Values from experiment

Al6Si2O13 (ceramic, mullite, substrate ceramic) | experimental | breakdown field 130 kV/cm
Bi0.352Na0.176K0.176Ba0.176Sr0.12Ti0.88Mg0.04Nb0.08O3 (ceramic, relaxor ferroelectric) | experimental | breakdown field 310 kV/cm
Na0.5Bi0.5TiO3 (film, perovskite, Weibull characteristic value, polycrystalline film) | experimental | breakdown field 1613 kV/cm
Na0.375Bi0.375Sr0.25Ti0.975Nb0.025O3 (ceramic, perovskite) | experimental | breakdown field 100 kV/cm
Na0.92Sr0.08Nb0.92Zr0.08O3 (film, approximate) | experimental | breakdown field 400 kV/cm
Ba(Zr0.2Ti0.2Sn0.2Hf0.2Ta0.2)O3 (perovskite) | experimental | breakdown field 370 kV/cm
GaAs | experimental | breakdown field 350 kV/cm
Na0.2914Bi0.2914Ba0.0372Ca0.266La0.076TiO3 (ceramic, 0.12 mm thick) | experimental | breakdown field 640 kV/cm
AlN (ceramic) | experimental | breakdown field 155 kV/cm
BeO (ceramic, 298 K) | experimental | breakdown field 100 kV/cm
BN (film, 0.5 um film deposited on Mo at 1400 C, 448 K) | experimental | breakdown field 1340 kV/cm
Al2O3 (film, anodized or evaporated film) | experimental | breakdown field 4000 kV/cm
Pb0.99Nb0.02(Zr0.55Sn0.40Ti0.05)0.98O3 (film) | experimental | breakdown field 1988 kV/cm
GaAs (film, low-temperature-grown (180-250 C) on semi-insulating GaAs) | experimental | breakdown field 500 kV/cm
AgNbO3 (ceramic, fine-grained, hydrothermally synthesised powder) | experimental | breakdown field 250 kV/cm
InP (F-43m, zincblende, undoped, 300 K) | experimental | breakdown field 400 kV/cm
Na0.375Bi0.375Sr0.25Ti0.985Nb0.015O3 (ceramic, perovskite) | experimental | breakdown field 95 kV/cm
PbZrO3 (film, perovskite, about 260 nm thick film) | experimental | breakdown field 492.5 kV/cm
Bi0.485Na0.485Ba0.03TiO3 (film, at 1 kHz, sol-gel film about 1200 nm thick, 298 K) | experimental | breakdown field 1231 kV/cm
Pb0.9La0.1(Zr0.52Ti0.48)O3 (film) | experimental | breakdown field 2500 kV/cm
KAl2(AlSi3O10)(OH)2 (muscovite, intrinsic dielectric strength, ruby mica, 0.10 mm thick, 298 K) | experimental | breakdown field 8200 kV/cm
Al2O3 (manufacturer's data) | experimental | breakdown field 150 kV/cm
K0.425Na0.425Sr0.15Nb0.85Ti0.15O3 (ceramic, 0.2 mm thick, submicron grains) | experimental | breakdown field 400 kV/cm
K0.5Na0.5NbO3 (ceramic, fine-grained ceramic from powder milled 100 min) | experimental | breakdown field 110 kV/cm